Values from experiment

| formula | static permittivity, experimental |
|---|---|
| AlSb | 11.5 |
| SiC (4H) | 10.2 |
| CdCr2Se4 (spinel, 80 K) | 14.9 |
| BaTiO3 (ceramic, solid-state powder, sintered 1350 C, 5.84 g/cm3, grain size 7.1 um, 293 K) | 2000 |
| K6Li4Nb10O30 (along c, 298 K) | 100 |
| MgO (microwave substrate) | 9.7 |
| LaAlO3 (microwave, typical value, 77 K) | 24.2 |
| Ta2O5 (amorphous, film, sputtered at 10 W/cm2, 0.3 Pa, O2 0.07) | 23.8 |
| SiO2 (amorphous, fused silica, at 1 GHz, 298 K) | 3.78 |
| BaTiO3 (clamped, along c) | 60 |
| Al2O3 (amorphous, film, ALD-grown at 250 C, approximate) | 9 |
| Pb0.75Ca0.25Na0.25Nb0.75O3 (ceramic, microwave frequency) | 79 |
| Mg3Pr4Al44O75 (ceramic, magnetoplumbite, microwave frequency, nominal composition, minor unknown phase) | 14.5 |
| La0.45Ca0.55Zn0.17775Ti0.72325Ta0.0045Al0.0945O3 (ceramic, perovskite, microwave frequency) | 49 |
| SiO2 (amorphous, fused silica, Corning 7940, at 1 kHz, 298 K) | 4 |
| Pb(Mg0.3333Nb0.6667)0.67Ti0.33O3 (clamped (constant strain), small signal, poled, in the basal plane) | 1434 |